Experimental results

formula	optical gap (measured) [eV]
As2Se3 (monoclinic, direct-transition fit to absorption edge, 10 K)	2.0
SrLiAl3N4 (P-1, UCr4C4-type, triclinic, Eu2+-doped phosphor)	4.7
Cu2S (film)	1.2
TiO2 (film, direct allowed Tauc fit, sol-gel, annealed at 200 C, Tauc plot)	3.8
ZnO (film, undoped, sputtered at 500 C, optical absorption)	3.27
CaAlSiN3 (Cmc21, powder, absorption edge, approximate, diffuse reflection)	5.3
SiC (R3m, 15R, exciton energy gap, 0 K)	2.99
ZnO (film, Al-doped, sputtered in Ar at 200 C, Tauc plot, 298 K)	3.31
Lu3Al5O12 (garnet, Ce3+-activated phosphor host)	7.5
CuInSe2 (77 K)	1.04
GaAs (0 K)	1.53
SiO2 (amorphous, film, vacuum ultraviolet transmittance)	9.3
ZrO2 (Fm-3m, cubic)	6.1
BiOI (powder, tetragonal, indirect, UV-vis diffuse reflectance, 298 K)	1.75
TiO2 (I41/amd, powder, anatase, indirect allowed Tauc plot, Kubelka-Munk, submicron particles, diffuse reflectance Tauc plot)	3.2
Bi1.5Sb0.5Te1.3Se1.7 (direct, from linear fit of squared imaginary permittivity, ellipsometry/infrared optical spectroscopy, 300 K)	0.27
Cu2O (film, electrodeposited, optical absorption)	2.08
ZnO (P63mc, film, wurtzite, doped with 5 at.% F, Burstein-Moss shifted, Tauc plot)	3.33
ZnO	3.44
BAs (F-43m, zincblende, 298 K)	1.82
LiNbO3 (approximate value, UV absorption edge)	4.0
CdSe (F-43m, film, zincblende, direct, laser-annealed multilayer film, optical transmission, 298 K)	1.63
MoO3 (film, CVD at 200 C, annealed at 400 C, Tauc plot)	3.51
Ag2ZnSiS4	3.28